U3As4 (body-centred cubic) | experimental | unit cell a = 8.507 Å
Nb3Se4 (P63/m, Nb3Te4 type) | experimental | unit cell a = 10.012 Å, c = 3.471 Å
Pb2FeWO6 (Fm-3m) | experimental | unit cell a = 8.05 Å
CrSe (NiAs type) | experimental | unit cell a = 3.69 Å
Th2N3 (P-3m1, La2O3 type) | experimental | unit cell a = 3.883 Å, c = 6.187 Å
(NH4)2HAsO4 (monoclinic) | experimental | unit cell a = 11.378 Å, b = 6.908 Å, c = 8.129 Å
Ba8SiFeUS14 (monoclinic, 100 K) | experimental | unit cell a = 23.748 Å, b = 7.067 Å, c = 8.862 Å
BN (hexagonal (B12)) | experimental | unit cell a = 2.51 Å, c = 6.7 Å
Th2N3 (La2O3 type) | experimental | unit cell a = 3.875 Å, c = 6.175 Å
LiCl (Fm-3m, rock-salt, salt in PDMS foam, dry N2, partly dehydrated, 323 K) | experimental | unit cell a = 5.14 Å
Pb5SO8 (monoclinic) | experimental | unit cell a = 7.297 Å
PtSb (NiAs type) | experimental | unit cell a = 4.13 Å, c = 5.483 Å
Pb4(SO4)(CO3)2(OH)2 (R-3, susannite) | experimental | unit cell a = 9.05 Å, c = 11.54 Å
DyFe1.2Al0.8 (P63/mmc, MgZn2 type) | experimental | unit cell a = 5.4 Å, c = 8.78 Å
KAlSi3O8 (high sanidine) | experimental | unit cell a = 8.605 Å
Ag2Te (II, cubic) | experimental | unit cell a = 6.585 Å